Values from experiment

Task: give the experimental result for FeNi3 (Pm-3m, L1_2).
Answer: unit cell a = 3.54 Å

Task: give the experimental result for AgCuSe (orthorhombic, 473 K).
Answer: unit cell a = 4.09 Å, b = 20.79 Å, c = 6.33 Å

Q: What unit cell has been measured for H2Ta2O6(H2O) (Fd-3m, cubic)?
A: a = 10.58 Å.

Task: give the experimental result for B (tetragonal).
Answer: unit cell a = 8.75 Å, c = 5.04 Å

Q: What unit cell has been measured for YB4 (P4/mbm, UB4 type)?
A: a = 7.12 Å, c = 4.04 Å.

Task: give the experimental result for URuAl (P-62m, Fe2P type, along a).
Answer: unit cell a = 6.89 Å

Task: give the experimental result for Na0.1WO3 (P4/nmm, tetragonal tungsten bronze).
Answer: unit cell a = 5.25 Å, c = 3.9 Å

Q: What unit cell has been measured for U3O7 (β)?
A: a = 5.38 Å, c = 5.55 Å.

Q: What unit cell has been measured for KPu2(PO4)3 (R-3c, powder, NZP type (β), rhombohedral)?
A: a = 9.05 Å, c = 24.81 Å.

Task: give the experimental result for Na2GeS3 (monoclinic).
Answer: unit cell c = 5.77 Å

Q: What unit cell has been measured for Ni6S5 (orthorhombic, D2h17)?
A: a = 11.22 Å, b = 16.56 Å, c = 3.27 Å.

Task: give the experimental result for LiFe0.9Zn0.1SO4F (monoclinic).
Answer: unit cell a = 13.01 Å, b = 6.39 Å, c = 9.83 Å

Q: What unit cell has been measured for Ca4Al2Fe2O10 (brownmillerite)?
A: a = 5.34 Å, b = 14.5 Å, c = 5.58 Å.

Q: What unit cell has been measured for Sr (Im-3m, β (bcc), high-temperature phase, above 547 C)?
A: a = 4.87 Å.

Task: give the experimental result for V55Fe6.4Ti18.5Cr20.1 (Im-3m, bcc).
Answer: unit cell a = 3.02 Å

Task: give the experimental result for Co2Hf (Fd-3m, C15 Cu2Mg type).
Answer: unit cell a = 6.92 Å